Laboratory data

Measurements on SnO2 (film, direct allowed fit; porous nanocrystalline film, 6.6 nm crystallites, gap raised by small grain size, Tauc plot, 298 K) yield an optical gap of 3.96 eV.